Measured properties

formula, source, density [g/cm³]
Rb (78 K), experimental, 1.6
"NaAl(SiO3)2 (jadeite, specific gravity of gem jade)", experimental, 3.3
"Ca5(PO4)3Br (P63/m, apatite, X-ray density)", experimental, 3.4
"NH4Br (solid, 320 K)", experimental, 2.4
"NaBF4 (orthorhombic, 293 K)", experimental, 2.5
Pr2Si2O7 (type A (tetragonal)), experimental, 5.3
PbAs2S4 (sartorite), experimental, 5
"Tl (P63/mmc, hcp, 293 K)", experimental, 12